Experiment gives Al (99.992% Al (AA 1199)) a linear thermal expansion coefficient of 24 10⁻⁶/K. Experiment gives Al2O3 (R-3c, ceramic, corundum, 273 to 373 K) a linear thermal expansion coefficient of 6 10⁻⁶/K. Experiment gives Al6Si2O13 (ceramic, 293 to 1273 K) a linear thermal expansion coefficient of 5 10⁻⁶/K. Experiments find that MgO (673 K) has a linear thermal expansion coefficient of 14 10⁻⁶/K. Experiments find that Yb (298 to 973 K) has a linear thermal expansion coefficient of 30 10⁻⁶/K. Experiment gives Ta (90 to 1943 K) a linear thermal expansion coefficient of 7.5 10⁻⁶/K. Experiment gives ScB2 (P6/mmm, AlB2 type, along c, 293 to 873 K) a linear thermal expansion coefficient of 7.6 10⁻⁶/K. Experiment gives MgSiO3 (protoenstatite) a linear thermal expansion coefficient of 9.8 10⁻⁶/K.